{"formula": "Cu3Al4(PO4)3(OH)9(H2O)4 (zapatalite)", "source": "measured", "density [g/cm³]": 3.016}
{"formula": "TlGdSe2 (monoclinic)", "source": "measured", "density [g/cm³]": 7.13}
{"formula": "Al2O3 (corundum, specific gravity)", "source": "measured", "density [g/cm³]": 4.02}
{"formula": "TlCl (Fm-3m, NaCl structure)", "source": "measured", "density [g/cm³]": 6.37}
{"formula": "SrMoO4 (I41/a, scheelite)", "source": "measured", "density [g/cm³]": 4.662}
{"formula": "SiO2 (high quartz, high-temperature phase, stable 573-870 C)", "source": "measured", "density [g/cm³]": 2.53}
{"formula": "Mg2SiO4 (olivine)", "source": "measured", "density [g/cm³]": 3.21}
{"formula": "MgO", "source": "measured", "density [g/cm³]": 3.585}
{"formula": "PbZn(VO4)(OH) (descloizite)", "source": "measured", "density [g/cm³]": 6.2}
{"formula": "Nb3O7F (Cmmm, orthorhombic, calculated from X-ray cell)", "source": "measured", "density [g/cm³]": 4.37}
{"formula": "CsBr (273 K)", "source": "measured", "density [g/cm³]": 4.449}
{"formula": "Cu3(CO3)2(OH)2 (azurite, compact material, approximate)", "source": "measured", "density [g/cm³]": 3.8}
{"formula": "FeSi (P213, cubic)", "source": "measured", "density [g/cm³]": 6.17}
{"formula": "NH4Al(SO4)2(H2O)12 (Pa-3, calculated from X-ray cell)", "source": "measured", "density [g/cm³]": 1.641}
{"formula": "LiBO2(H2O)2 (orthorhombic)", "source": "measured", "density [g/cm³]": 1.825}
{"formula": "Ni (specific gravity relative to water, 293 K)", "source": "measured", "density [g/cm³]": 8.9}